compound, source, static permittivity
"BaTi4O9 (ceramic, at 6 GHz, ±5%)", experimental, 37
"Li0.5Sm0.5TiO3 (ceramic, at 3 GHz)", experimental, 52
"K0.47Na0.53NbO3 (at 1 kHz, free (constant stress), poled along [001]C, along [001], 298 K)", experimental, 540
"Ta2O5 (amorphous, film, at 1 MHz, 35 nm film, Al electrode, corrected for assumed 2 nm interfacial SiO2)", experimental, 26.3
"NaNO2 (orthorhombic, eps11, unclamped, along a)", experimental, 7.4
"CdTe (F-43m, zinc blende, 300 K)", experimental, 10.6
"BeO (P63mc, wurtzite, constant stress, along c)", experimental, 7.66
"Y3.1Tb0.003Ga4.9O12 (Ia-3d, garnet, 298 K)", experimental, 12.6
"Pb0.875Sr0.125Zr0.53Ti0.47O3 (ceramic, poled ceramic, along poling axis, constant stress, 298 K)", experimental, 1237
"Si3N4 (amorphous, film, sputtered)", experimental, 7
"S (at 1 kHz, along b, 298 K)", experimental, 3.95
"SiO2 (amorphous, film, approximate)", experimental, 4